Values from experiment

Experiments find that Tl2LiGdBr6 (10% Ce-doped) has a density of 5.3 g/cm³.

Experiment gives Fe (theoretical full density) a density of 7.9 g/cm³.

Experiment gives Bi4PbTe7 (P-3m1, kochkarite, measured specific gravity, natural mineral) a density of 7.9 g/cm³.

Experiments find that CoCO3 (given as specific gravity) has a density of 4.1 g/cm³.

Experiments find that PrNi5 (P6/mmm, CaCu5 type, X-ray density from lattice constants) has a density of 8.6 g/cm³.

Experiments find that Cu(H2O)2B2P2O8(OH)2 (calculated from X-ray cell, 193 K) has a density of 2.6 g/cm³.

Experiments find that BaBr2 (298 K) has a density of 4.8 g/cm³.

Experiment gives Ba8Ga16Ge30 (X-ray density from lattice parameters) a density of 5.8 g/cm³.

Experiments find that W (293 K) has a density of 19 g/cm³.

Experiments find that Cs2MgGe3Se8 (orthorhombic, X-ray density) has a density of 4.4 g/cm³.

Experiment gives Er(OH)3 a density of 6.2 g/cm³.

Experiments find that Al2(UO2)3(PO4)2(OH)6(H2O)10 (phuralumite, monoclinic, calculated from X-ray cell) has a density of 3.5 g/cm³.

Experiments find that C (graphite, X-ray density from interlayer spacing) has a density of 2.3 g/cm³.

Experiment gives Al2SiO4F2 (topaz) a density of 3.6 g/cm³.

Experiments find that Mn3O4 (hausmannite, specific gravity of mineral) has a density of 4.9 g/cm³.

Experiments find that Mn2SiO4 (Pnma, tephroite (olivine), natural mineral, specific gravity) has a density of 4.1 g/cm³.

Experiments find that SiO2 (quartz, mineral, given as specific gravity) has a density of 2.6 g/cm³.

Experiments find that HgBr2 (orthorhombic, specific gravity) has a density of 6.1 g/cm³.

Experiments find that CaTiO3 (perovskite, specific gravity) has a density of 4 g/cm³.

Experiment gives V (near room temperature, 298 K) a density of 6 g/cm³.

Experiment gives NaCa2Si3O8(OH) (pectolite) a density of 2.9 g/cm³.

Experiments find that Al2O3 (ceramic, corundum, medical-grade, 99.9% alumina, 2.5 um grains) has a density of 4 g/cm³.

Experiments find that Al2SiO5 (kyanite, 298 K) has a density of 3.7 g/cm³.

Experiments find that Na6MgB24O40(H2O)22 (P21/m, rivadavite) has a density of 1.9 g/cm³.

Experiment gives Mg2SiO4 (Pnma, polycrystal, α (olivine), hot-pressed, within 1% of theoretical, 298 K) a density of 3.2 g/cm³.

Experiment gives VI2 (273 K) a density of 5 g/cm³.

Experiment gives Na3AlF6 (cryolite, printed as specific gravity) a density of 3 g/cm³.

Experiments find that MnSiO3 (P-1, rhodonite, 298 K) has a density of 3.7 g/cm³.

Experiment gives PdAl (cubic, phase stable above 1128 K) a density of 7.8 g/cm³.

Experiments find that Al5(PO4)3(SO4)(OH)4(H2O)4 (kribergite) has a density of 1.9 g/cm³.

Experiment gives LiNbO3 (R3c) a density of 4.6 g/cm³.

Experiment gives CoCr2O4 (298 K) a density of 5.1 g/cm³.